Experimental results

formula	unit cell (measured)
LaNi5H0.5 (powder, hydrogen solid solution, ammonia-treated at 200 C)	a = 5.015 Å, c = 3.987 Å
Na10Co5Sn5S20(H2O)6 (triclinic, 203 K)	a = 13.436 Å, b = 13.57 Å, c = 14.105 Å
K2NbF7	a = 5.846 Å, b = 12.693 Å, c = 8.515 Å
Al2O3 (P-4m2, δ, tetragonal spinel superstructure)	a = 7.93 Å, c = 23.5 Å